Laboratory data

NaH3(SeO3)2 (P21/n setting, 298 K) | experimental | monoclinic angle β 89 °
FeAsS (arsenopyrite) | experimental | monoclinic angle β 111.72 °
LiMgBO3 (monoclinic) | experimental | monoclinic angle β 91.2 °
CePO4 (monazite, P21/n setting) | experimental | monoclinic angle β 103.63 °
Ce2(SO4)3(H2O)5 (monoclinic) | experimental | monoclinic angle β 119.85 °
Tl2Sn2S3 (monoclinic) | experimental | monoclinic angle β 105.39 °
XeF4 (monoclinic) | experimental | monoclinic angle β 100 °
Tl3P3O9 | experimental | monoclinic angle β 90.63 °
K2(UO2)(MoO4)2 | experimental | monoclinic angle β 95.1 °
Al2Si2O5(OH)4 (halloysite) | experimental | monoclinic angle β 101.9 °
Y(OH)2Cl (1s monoclinic) | experimental | monoclinic angle β 107 °
Ni50Mn35In15 (monoclinic martensite) | experimental | monoclinic angle β 91.93 °
NaVO3 (α, monoclinic) | experimental | monoclinic angle β 108.21 °
Mg(HCO3)(OH)(H2O)2 (nesquehonite) | experimental | monoclinic angle β 90.6 °
Pb5Sb4S11 (α, boulangerite, monoclinic) | experimental | monoclinic angle β 100.76 °
Mn3(PO4)2(OH)2(H2O)4 (bermanite) | experimental | monoclinic angle β 110.4 °
CaMgSi2O6 (clinopyroxene) | experimental | monoclinic angle β 106.22 °
Ba12Sn4S23 (monoclinic) | experimental | monoclinic angle β 95.82 °
Fe3(PO4)2(OH)2 (barbosalite) | experimental | monoclinic angle β 120.25 °
K2Fe(SO4)2(H2O)4 (mereiterite) | experimental | monoclinic angle β 94.9 °
Nb2Pd0.71Se5 | experimental | monoclinic angle β 101.48 °
Rh3Te4 (Cr3S4 type, 298 K) | experimental | monoclinic angle β 92.55 °
Zn4(PO4)2(OH)2(H2O)3 (spencerite) | experimental | monoclinic angle β 116.73 °
Cs2Ce(NO3)5(H2O)2 (C2/c setting) | experimental | monoclinic angle β 103.77 °